| compound | formation enthalpy [kJ/mol], measured |
|---|---|
| LaNi3Cu2 (298 K) | -128.3 |